Values from experiment

| composition | electronic permittivity, lab-measured |
|---|---|
| BN (tetrahedrally coordinated) | 4.5 |
| BaO | 3.61 |
| ZnS (P63mc, wurtzite) | 5.4 |
| HgS (α-HgS, in the basal plane) | 6.3 |
| KCl (low temperature) | 2.2 |
| PrB6 (polycrystal, bound-electron part, from ε' versus squared wavelength) | 14.9 |
| LiBr | 3.16 |
| MgO (Fm-3m, NaCl type) | 3 |
| SnS (along c, 298 K) | 16 |
| AlP (F-43m, zincblende, 300 K) | 7.6 |
| In2O3 (film, Sn-doped) | 3.95 |
| InAs (F-43m, zincblende) | 11.6 |
| GaP (F-43m, zincblende) | 9.075 |
| Pb0.50Sn0.50Te (Fm-3m, 4.5e+20 carriers per cm³, NaCl type, p-type, Drude fit, 77 K) | 35.3 |
| InSe (hexagonal, in the basal plane) | 6.2 |
| CdSe (hexagonal, along c, 298 K) | 6.2 |